Values from experiment

Al2O3 (ceramic, 99.1% pure, cold pressed and sintered, 1173 K) by measurement -> thermal conductivity 7.11 W/(m K)
Mg2SiO4 (ceramic, forsterite) by measurement -> thermal conductivity 7.93 W/(m K)
Bi (rhombohedral, in the basal plane, 373 K) by measurement -> thermal conductivity 8.44 W/(m K)
Cu0.787Ni0.213 (composition converted from weight %, 373.15 K) by measurement -> thermal conductivity 40.7 W/(m K)
Al2O3 (ceramic) by measurement -> thermal conductivity 21 W/(m K)
UN (1000 K) by measurement -> thermal conductivity 20.9 W/(m K)
Ag (>99.9% purity, annealed, 273 to 373 K) by measurement -> thermal conductivity 418 W/(m K)
BeO (ceramic, 373 K) by measurement -> thermal conductivity 227 W/(m K)
ZnS (Kodak Irtran 2) by measurement -> thermal conductivity 15.4 W/(m K)
Al2O3 (ceramic, 99% alumina substrate) by measurement -> thermal conductivity 29.3 W/(m K)
SiC (ceramic, sintered with BeO additive, 298 K) by measurement -> thermal conductivity 270 W/(m K)
AlN (ceramic, 2% Y2O3 + 2% Li2O + 3% CaO sintering aid, sintered 5 GPa 1600 C) by measurement -> thermal conductivity 119.8 W/(m K)